Values from experiment

- La0.65Ca0.35CrO3: linear thermal expansion coefficient (experimental) 10.8 10⁻⁶/K
- BeF2 (amorphous): linear thermal expansion coefficient (experimental) 6.8 10⁻⁶/K
- La2NiO4 (oxygen-excess La2NiO4+delta, approximate): linear thermal expansion coefficient (experimental) 11.13 10⁻⁶/K
- Ag (mean, mostly over 0-100 C): linear thermal expansion coefficient (experimental) 18.7 10⁻⁶/K
- Zn (polycrystal, textured rolled sheet, 2.27 mm thick, along rolling direction, 303 to 323 K): linear thermal expansion coefficient (experimental) 30.5 10⁻⁶/K
- SiC (F-43m, 3C): linear thermal expansion coefficient (experimental) 3.7 10⁻⁶/K
- Na: linear thermal expansion coefficient (experimental) 62.2 10⁻⁶/K
- ZnSe (F-43m, zincblende, 293 K): linear thermal expansion coefficient (experimental) 6.9 10⁻⁶/K